Reported measurements

## Co3O4 (spinel, 298 K)
Measured results
formation enthalpy: -891.2 kJ/mol

## MgCl2 (298 K)
Measured results
formation enthalpy: -643.9 kJ/mol

## TiO (298 K)
Measured results
formation enthalpy: -543 kJ/mol

## Re3Si (298 K)
Measured results
formation enthalpy: -51.7 kJ/mol